{"formula": "TiO2 (I41/amd, film, anatase, sputtered at 1.54 mTorr O2, annealed 500 C, nanocrystalline, not fully dense, UV-Vis transmittance and reflectance)", "source": "measured", "optical gap [eV]": 3.27}
{"formula": "SrS (Fm-3m, NaCl type, absorption edge, 300 K)", "source": "measured", "optical gap [eV]": 4.12}
{"formula": "BaF2", "source": "measured", "optical gap [eV]": 10.5}
{"formula": "YbB12 (approximate, hybridization (Kondo) gap, onset of optical conductivity, optical reflectivity, 8 K)", "source": "measured", "optical gap [eV]": 0.01}
{"formula": "NdVO4 (I41/amd, zircon, direct, Urbach-tail fit of absorption edge, optical absorption, 298 K)", "source": "measured", "optical gap [eV]": 3.72}
{"formula": "As2S3 (amorphous)", "source": "measured", "optical gap [eV]": 2.2}
{"formula": "Cr2O3 (film, direct, sputtered at 150 C, annealed at 500 C, UV-vis Tauc plot)", "source": "measured", "optical gap [eV]": 3.05}
{"formula": "V2O5 (orthorhombic, E parallel a, along a)", "source": "measured", "optical gap [eV]": 2.23}
{"formula": "CuGaS2 (film, chalcopyrite, UV-vis-NIR absorption)", "source": "measured", "optical gap [eV]": 2.49}
{"formula": "Zn(OH)F (indirect transition assumed, UV-Vis Tauc plot, 298 K)", "source": "measured", "optical gap [eV]": 3.25}
{"formula": "In2O3 (film, approximate value)", "source": "measured", "optical gap [eV]": 3.5}
{"formula": "CdSe (P63mc, wurtzite, fundamental absorption edge, 298 K)", "source": "measured", "optical gap [eV]": 1.72}
{"formula": "C0.47H0.53 (amorphous, film, anode-mounted plasma-deposited a-C:H, optical absorption)", "source": "measured", "optical gap [eV]": 2.1}
{"formula": "TiO2 (I41/amd, powder, anatase, from absorption edge at 388 nm, faceted hydrothermal nanocrystals, UV-vis diffuse reflectance, 298 K)", "source": "measured", "optical gap [eV]": 3.2}
{"formula": "CdTe (film, cubic, CdCl2 treated (CCT), 10 ppm I in bath, optical absorption, 298 K)", "source": "measured", "optical gap [eV]": 1.49}
{"formula": "InAs (1e+16 carriers per cm³, n-type, 300 K)", "source": "measured", "optical gap [eV]": 0.33}